Values from experiment

Measurements on SrFe4Cr8O19 (4f1 site, relative to Rh, paramagnetic, for Fe, 295 K) yield an isomer shift of 0.28 mm/s. By experiment, one obtains for NaI (129I, relative to ZnTe source, for I, 80 K) an isomer shift of -0.46 mm/s. Measurements on YCo12B6 (relative to alpha-Fe foil, 18h site, h2 subspectrum, 0.5 wt% 57Fe, low temperature, for Fe) yield an isomer shift of 0.2 mm/s. By experiment, one obtains for Fe3O4 (magnetite, against alpha-Fe; octahedral Fe(II)Fe(III) site, for Fe, 140 K) an isomer shift of 0.72 mm/s. Measurements on Fe0.1Mg0.9O (Fe2+, relative to Fe foil, for Fe) yield an isomer shift of 1.1 mm/s. Measurements on TeCl4 (relative to 125I/Cu source, for Te, 80 K) yield an isomer shift of 1.2 mm/s. Measurements on ZnFeF5(H2O)7 (Fe3+ in FeF5(OH2) octahedra, relative to metallic iron at RT, for Fe, 80 K) yield an isomer shift of 0.53 mm/s. Measurements on FeN0.105 (austenite (fcc), vs α-Fe at RT; Fe with no N in first or second shell; ordered-structure fit, for Fe) yield an isomer shift of -0.11 mm/s. Measurements on FeSO4(H2O) (szomolnokite, relative to alpha-iron; minor mineral in coal sample, for Fe, 298 K) yield an isomer shift of 1.2 mm/s. By experiment, one obtains for NaFePO4 (maricite, Fe2+ at Fe site, relative to room-temperature alpha-Fe, for Fe) an isomer shift of 1.2 mm/s. Measurements on Na2SbSO4F3 (relative to InSb, for Sb) yield an isomer shift of -5.1 mm/s. By experiment, one obtains for SnF2 (α, relative to CaSnO3, at liquid nitrogen temperature, for Sn) an isomer shift of 3.5 mm/s. By experiment, one obtains for Mg2Fe(CN)6 (relative to metallic iron, for Fe, 80 K) an isomer shift of -0.051 mm/s. By experiment, one obtains for Fe4(OH)8Cl (green rust one, GR1(Cl), relative to alpha-Fe; Fe(III) site D3; interlayer water omitted from formula, for Fe, 78 K) an isomer shift of 0.48 mm/s. By experiment, one obtains for LiSbF6 (relative to CaSnO3 source, for Sb, 4.2 K) an isomer shift of 2.7 mm/s. By experiment, one obtains for (NH4)2TeCl6 (against 125Sb/125mTe(Cu) source, for Te, 80 K) an isomer shift of 1.5 mm/s. Measurements on FeS2 (Pa-3, pyrite, relative to iron foil, for Fe) yield an isomer shift of 0.34 mm/s. By experiment, one obtains for Yb (relative to TmAl2, for Yb, 4.2 K) an isomer shift of -0.095 mm/s. By experiment, one obtains for I2Cl4Br2 (relative to ZnTe, 129I centre shift, second of two iodine sites, for I) an isomer shift of 2.8 mm/s. Measurements on BaCo0.2Zn0.2Ti0.4Fe11.2O19 (P63/mmc, polycrystal, M-type hexaferrite (magnetoplumbite), 2b site, alpha-Fe calibration, for Fe, 298 K) yield an isomer shift of 0.16 mm/s. By experiment, one obtains for Fe0.89S (pyrrhotite, centre shift vs Fe, octahedral Fe2+, 41% component, for Fe, 285 K) an isomer shift of 0.69 mm/s. Measurements on FeNb0.5W0.5O4 (Fe3+ doublet, relative to Rh matrix, for Fe, 300 K) yield an isomer shift of 0.32 mm/s. By experiment, one obtains for Gd(Fe0.83Al0.17)12 (I4/mmm, ThMn12 type, relative to alpha-Fe; subspectrum III, tentatively 8j site, annealed, for Fe, 298 K) an isomer shift of -0.09 mm/s. Measurements on K4Os(CN)6 (69.6 keV line of 189Os, relative to 189Ir metal source, for Os) yield an isomer shift of 0.026 mm/s.